Measured properties

In the laboratory, K2MnO4 (296 K) shows a density of 2.8 g/cm³.

In the laboratory, BaCO3 (Pnma, witherite) shows a density of 4.3 g/cm³.

In the laboratory, Pd2Si (P-62m, Fe2P type) shows a density of 9.6 g/cm³.

According to lab measurements, B (β-tetragonal (T-192)) has a density of 2.4 g/cm³.

In the laboratory, SbSI shows a density of 5.2 g/cm³.

According to lab measurements, PbO2 (plattnerite) has a density of 9.4 g/cm³.

In the laboratory, KAlSi3O8 (K-feldspar, specific gravity) shows a density of 2.6 g/cm³.

In the laboratory, SiO2 (low cristobalite, 293 K) shows a density of 2.3 g/cm³.

In the laboratory, KI shows a density of 3.1 g/cm³.

According to lab measurements, CuS (covellite, printed as specific gravity) has a density of 4.6 g/cm³.

In the laboratory, CaNa2K2Al6Si10O32(H2O)12 (P21/m, phillipsite, specific gravity of natural mineral) shows a density of 2.2 g/cm³.

According to lab measurements, Al2O3 (R-3c, corundum, ruby, Cr-doped) has a density of 4 g/cm³.